Measured properties

Tl5Te3 (congruent maximum, composition assigned as Tl5Te3) was studied experimentally, and its melting point equals 434 °C.